Laboratory data

Researchers measured Bi2SrTa2O9 (ceramic) and found that its static permittivity is 180. When Ba4(Pr0.5Sm0.5)9.333Ti16.75Al1.667O54 (ceramic, orthorhombic tungsten bronze, at microwave frequency) is measured, the static permittivity is 72.5. When Ba2NaNb5O15 (constant strain (clamped), along b, 296 K) is measured, the static permittivity is 227. Researchers measured La2Ti2O7 (ceramic) and found that its static permittivity is 37. Researchers measured Ba0.7Sr0.3TiO3 (ceramic, tetragonal, 298 K) and found that its static permittivity is 1056. When BaTiO3 (film, polycrystalline film between Pt electrodes) is measured, the static permittivity is 300. Researchers measured BaF2 and found that its static permittivity is 7.33. When LiNbO3 (constant strain, along c) is measured, the static permittivity is 29. Researchers measured Ge (at 10 kHz, 298 K) and found that its static permittivity is 15.7. Researchers measured SiO2 (amorphous, film, approximate value) and found that its static permittivity is 3.9. When CaCO3 (aragonite, along c, 298 K) is measured, the static permittivity is 7. When Ba0.917Ca0.083TiO3 (ceramic, poled, clamped (constant strain), perpendicular to poling axis, in the basal plane, 298 K) is measured, the static permittivity is 1000. When BaGa0.8Fe11.2O19 (ceramic, M-type hexaferrite, radio frequency, sintered at 920 C with 3 wt% Bi2O3, about 4-7% porosity, 298 K) is measured, the static permittivity is 14.87. When Si (at 1 MHz) is measured, the static permittivity is 12. Researchers measured Ba0.94Sr0.06Zr0.18Ti0.82O3 (film, at 200 Hz, 3 um thick film, near Curie temperature) and found that its static permittivity is 1119. When SiO2 (amorphous, vitreous silica, at 1 MHz, synthetic Type III, 573 K) is measured, the static permittivity is 3.85. Researchers measured Ca2SmTaO6 (ceramic, microwave frequency) and found that its static permittivity is 26. Researchers measured CdS (along 40° Y) and found that its static permittivity is 9.3. When KAlSi3O8 (orthoclase (adularia), radio frequency, along a) is measured, the static permittivity is 5.55. Researchers measured AgTa0.57Nb0.43O3 (ceramic, at microwave frequency) and found that its static permittivity is 380. Researchers measured SiO2 (quartz, static (infinite wavelength), in the basal plane) and found that its static permittivity is 4.69. When Ca0.3Sm0.7Mg0.35Ti0.65O3 (ceramic, at 5.8 GHz) is measured, the static permittivity is 27. Researchers measured (NH4)6Sb4(SO4)3F12 (P3, independent of temperature, along a) and found that its static permittivity is 7.6. When CaTiO3 (ceramic) is measured, the static permittivity is 150. When LiNbO3 (unclamped, congruent, doped 1.5 mol% ZrO2, in the basal plane, 298 K) is measured, the static permittivity is 83. Researchers measured Al2O3 (sapphire, at 3.4 GHz, in the basal plane, 298 K) and found that its static permittivity is 9.39. Researchers measured BaTiO3 (ceramic, poled, clamped (constant strain), along poling axis, along c, 298 K) and found that its static permittivity is 1260. Researchers measured Bi6Ti5TeO22 (ceramic, at microwave frequency) and found that its static permittivity is 350. Researchers measured CaS (Fm-3m, rock salt) and found that its static permittivity is 9.3. Researchers measured AlN (ceramic, at MHz, 99.8% pure) and found that its static permittivity is 8.8. Researchers measured CaGa12O19 (hexagonal) and found that its static permittivity is 9.7. Researchers measured Pb0.7Ca0.3TiO3 (film, perovskite, along polarisation direction) and found that its static permittivity is 270.